composition	refractive index (measured)
Al2O3 (film, at 1300 nm)	1.7